Experimental results

| formula | thermal conductivity [W/(m K)], measured |
|---|---|
| MoS2 (film, 240 nm thick, along c, 298 K) | 2 |
| C (diamond, natural isotopes, 1% C13, 298 K) | 2000 |
| Pd (373 K) | 74.1 |
| Fe3O4 (317.1 K) | 4.44 |